NiFe2O4 (spinel, K1, 293 K) by measurement -> magnetic anisotropy constant -0.0065 MJ/m³
MnFe2O4 (92 K) by measurement -> magnetic anisotropy constant -0.019 MJ/m³
Fe0.5Co0.5 (293 K) by measurement -> magnetic anisotropy constant -0.0068 MJ/m³
Ni80Fe20 (approximate value) by measurement -> magnetic anisotropy constant 0.00015 MJ/m³